Reported measurements

## Co0.8Ni0.2 (polycrystal, ferromagnetic region, for Ni, 1118 to 1321 K)
Experimental results
activation energy of diffusion: 291.8 kJ/mol

## Ti (for Mo, 1373 to 1833 K)
Experimental results
activation energy of diffusion: 214.8 kJ/mol

## Mg1.8Fe0.2SiO4 (olivine, interdiffusion, cation exchange with basalt, oxygen pressure 1e-9 MPa, for Mn, along c, 1493 to 1623 K)
Experimental results
activation energy of diffusion: 218 kJ/mol

## Fe (Fm-3m, γ (fcc), for Ni, 1203 to 1323 K)
Experimental results
activation energy of diffusion: 280 kJ/mol

## Cr (Im-3m, bcc, for N)
Experimental results
activation energy of diffusion: 115 kJ/mol

## Mo0.176W0.824 (chemical interdiffusion, composition converted from wt%, for W, 2273 to 2773 K)
Experimental results
activation energy of diffusion: 422 kJ/mol

## Ti0.967Co0.033 (polycrystal, for Ti, 1166 to 1617 K)
Experimental results
activation energy of diffusion: 140.3 kJ/mol

## Pt (for Pt)
Experimental results
activation energy of diffusion: 278 kJ/mol